PbTl2 has no energy gap: it is a metal.

What is the energy gap of AuPb3? It has none, as it is a metal.

Zr3Pb is a metal, with no energy gap.

The energy gap of Pb9As4S15 (1.6 eV) is narrower than that of Pb2Ge(SeO3)4 (4.1 eV).

CsPbBr2Cl is known to have an energy gap of 2.57 eV.